{"formula": "Ba (bcc, 293 K)", "source": "lab-measured", "linear thermal expansion coefficient [10⁻⁶/K]": 18.4}
{"formula": "Gd3Sc2Ga3O12 (Nd-doped laser crystal)", "source": "lab-measured", "linear thermal expansion coefficient [10⁻⁶/K]": 7}
{"formula": "Cu (film, electrodeposited)", "source": "lab-measured", "linear thermal expansion coefficient [10⁻⁶/K]": 16.7}
{"formula": "Pt (273 to 373 K)", "source": "lab-measured", "linear thermal expansion coefficient [10⁻⁶/K]": 9}
{"formula": "Ir (273 to 1273 K)", "source": "lab-measured", "linear thermal expansion coefficient [10⁻⁶/K]": 7.91}
{"formula": "Nd0.6Si9.3Al2.7O0.9N15.1 (ceramic, α-sialon (α-Si3N4 solid solution), 298 to 1273 K)", "source": "lab-measured", "linear thermal expansion coefficient [10⁻⁶/K]": 3.8}
{"formula": "Hg (solid, in the basal plane, 83 to 113 K)", "source": "lab-measured", "linear thermal expansion coefficient [10⁻⁶/K]": 33.4}
{"formula": "Pu (α, average over axes, 294 to 377 K)", "source": "lab-measured", "linear thermal expansion coefficient [10⁻⁶/K]": 56}